[lab-measured] SiO2 (amorphous, fused quartz, typical approximate value): thermal conductivity = 1.2 W/(m K)
[lab-measured] B3.85C (ceramic, 1% porosity, 300 K): thermal conductivity = 30 W/(m K)
[lab-measured] SiO: thermal conductivity = 0.3 W/(m K)
[lab-measured] C (film, diamond, nanocrystalline CVD film, depends on thickness and grain size): thermal conductivity = 1370 W/(m K)
[lab-measured] Gd (in the basal plane, 80 K): thermal conductivity = 16 W/(m K)
[lab-measured] LiF: thermal conductivity = 11 W/(m K)
[lab-measured] SiC (150 K): thermal conductivity = 140 W/(m K)
[lab-measured] W (fibre): thermal conductivity = 168 W/(m K)
[lab-measured] BeO (2000 K): thermal conductivity = 15 W/(m K)
[lab-measured] Dy (300 K): thermal conductivity = 11 W/(m K)
[lab-measured] UO2 (ceramic, 95% dense, 773 K): thermal conductivity = 4.2 W/(m K)
[lab-measured] Al2O3 (sapphire, along a, 366 K): thermal conductivity = 26 W/(m K)